Measured properties

When Ti (polycrystal, β, low-activation-energy term of two-exponential fit, for Co, 1183 to 1923 K) is measured, the diffusion prefactor D0 is 0.013 cm²/s. When Co0.499Ni0.501 (chemical interdiffusion, for Ni, 1153 to 1573 K) is measured, the diffusion prefactor D0 is 0.48 cm²/s. When Fe (fcc, for C) is measured, the diffusion prefactor D0 is 0.21 cm²/s. When CoO (self-diffusion, oxygen pressure 0.21 atm, for Co) is measured, the diffusion prefactor D0 is 0.005 cm²/s. Researchers measured Ni0.934Nb0.066 (for Ni, 1303 to 1503 K) and found that its diffusion prefactor D0 is 1 cm²/s. Researchers measured Er (P63/mmc, hcp (A3), for Er, along c, 1475 to 1685 K) and found that its diffusion prefactor D0 is 3.71 cm²/s. Researchers measured AlSb (for Zn, 933 to 1133 K) and found that its diffusion prefactor D0 is 0.33 cm²/s. Researchers measured Cu0.902Pt0.098 (for Cu, 1172 to 1319 K) and found that its diffusion prefactor D0 is 1.1 cm²/s. When Si (interstitial Ti, for Ti) is measured, the diffusion prefactor D0 is 0.0145 cm²/s. When Ag0.9858Sb0.0142 (for Ag, 841 to 1164 K) is measured, the diffusion prefactor D0 is 0.275 cm²/s. When CdTe (for Cu, 370 to 573 K) is measured, the diffusion prefactor D0 is 0.00037 cm²/s. When Si (for P) is measured, the diffusion prefactor D0 is 29 cm²/s. When KAl11O17 (P63/mmc, β-alumina, for K, in the basal plane, 473 to 673 K) is measured, the diffusion prefactor D0 is 7.8e-05 cm²/s. Researchers measured U (Im-3m, γ (bcc), high-temperature linear part of Arrhenius plot, for Cr) and found that its diffusion prefactor D0 is 0.00547 cm²/s. When Ge (bulk diffusion, for Te, 1023 to 1173 K) is measured, the diffusion prefactor D0 is 5.6 cm²/s. When Sn (β, for Sn, in the basal plane, 430 to 500 K) is measured, the diffusion prefactor D0 is 10.7 cm²/s. Researchers measured Fe3O4 (for Fe, 1123 to 1348 K) and found that its diffusion prefactor D0 is 600000 cm²/s. Researchers measured V (chemical diffusion, for C, 333 to 2098 K) and found that its diffusion prefactor D0 is 0.0088 cm²/s. When Cu0.95Zn0.05 (α, chemical interdiffusion coefficient, for Zn, 1053 to 1188 K) is measured, the diffusion prefactor D0 is 0.062 cm²/s. Researchers measured V (bcc, low-temperature branch of curved Arrhenius plot, for V, 1113 to 1629 K) and found that its diffusion prefactor D0 is 0.36 cm²/s. Researchers measured U (polycrystal, γ, for C, 1130 to 1270 K) and found that its diffusion prefactor D0 is 0.218 cm²/s. Researchers measured Cu (for Tl, 1058 to 1269 K) and found that its diffusion prefactor D0 is 0.71 cm²/s. Researchers measured Cu (interdiffusion, zero Ti limit, for Ti, 973 to 1283 K) and found that its diffusion prefactor D0 is 0.693 cm²/s. When Si (intrinsic diffusion conditions, for Sb) is measured, the diffusion prefactor D0 is 5.6 cm²/s.